- Zr (isothermal): pressure derivative of the bulk modulus (experimental) 3.142
- C60 (sc, orientationally ordered, extrapolated to zero pressure from the high-pressure sc phase, 298 K): pressure derivative of the bulk modulus (experimental) 12.3
- Fe3C (powder, 300 K): pressure derivative of the bulk modulus (experimental) 4.8
- CaF2 (fluorite, isothermal, 273.15 K): pressure derivative of the bulk modulus (experimental) 5.832